Q: What band gap has been measured for Si?
A: 1.2 eV.

Q: What band gap has been measured for (In0.42Ga0.58)2O3 (film, PLD film)?
A: 4.3 eV.

Q: What band gap has been measured for GaInP2 (film, highly CuPt-ordered, order parameter about 0.5, exciton binding corrected, photoluminescence, 10 K)?
A: 1.9 eV.

Task: give the experimental result for AlSb (rounded value).
Answer: band gap 1.7 eV

Task: give the experimental result for CaF2 (indirect).
Answer: band gap 11.8 eV

Task: give the experimental result for V2O5.
Answer: band gap 2.4 eV

Task: give the experimental result for InP (zincblende, 300 K).
Answer: band gap 1.3 eV

Q: What band gap has been measured for ZnO (intrinsic, undoped)?
A: 3.4 eV.

Task: give the experimental result for LiZnAs.
Answer: band gap 1.5 eV

Q: What band gap has been measured for LaAlO3 (film, MBE film on Ge)?
A: 5.7 eV.

Q: What band gap has been measured for PbTe (above 400 K, where approximately constant, optical absorption edge)?
A: 0.4 eV.

Q: What band gap has been measured for Ga2O3 (P63mc, ε, approximate)?
A: 4.9 eV.

Q: What band gap has been measured for Al0.48In0.52As (lattice matched to InP, optical measurements, 298 K)?
A: 1.4 eV.

Task: give the experimental result for Ga2Te3 (ZnS type, 298 K).
Answer: band gap 1.2 eV

Q: What band gap has been measured for P (red)?
A: 2.0 eV.

Task: give the experimental result for AlAs (indirect, approximate, 298 K).
Answer: band gap 2.2 eV

Q: What band gap has been measured for PbTe (Fm-3m, NaCl type, direct, at L, 77 K)?
A: 0.2 eV.

Task: give the experimental result for GaAs (F-43m, zincblende).
Answer: band gap 1.4 eV

Q: What band gap has been measured for WO3 (film, heavily disordered film)?
A: 3.2 eV.

Task: give the experimental result for Gd2SiO5 (P21/c, monoclinic).
Answer: band gap 6.0 eV

Q: What band gap has been measured for Bi2Se3 (approximate, topological insulator bulk gap)?
A: 0.3 eV.

Q: What band gap has been measured for ZnS (298 K)?
A: 3.6 eV.

Q: What band gap has been measured for InN (film, approximate value, MBE-grown, low residual electron concentration, optical measurements)?
A: 0.7 eV.

Q: What band gap has been measured for AlSb (F-43m, zincblende, 77 K)?
A: 1.7 eV.

Q: What band gap has been measured for GaAs (direct, high-purity undoped, optical absorption, 90 K)?
A: 1.5 eV.

Q: What band gap has been measured for Tl2Ge2Se5 (monoclinic)?
A: 2.0 eV.

Task: give the experimental result for ZnS (cubic, direct, absorption, 300 K).
Answer: band gap 3.6 eV

Task: give the experimental result for MoSe2 (layer-type).
Answer: band gap 1.1 eV

Q: What band gap has been measured for BP (adamantine, 300 K)?
A: 2.0 eV.

Q: What band gap has been measured for MgY2S4 (monoclinic)?
A: 2.4 eV.

Q: What band gap has been measured for NiO?
A: 3.7 eV.

Q: What band gap has been measured for Cu3AsS4 (Pmn21, enargite)?
A: 1.3 eV.